TaGeSi has no band gap: it is a metal. CdSiAs2 is a semiconductor. Its band gap is 1.55 eV. CaSiN2 (orthorhombic) is known to have a band gap of 4.16 eV. LaRhSi2 is a metal, with no band gap.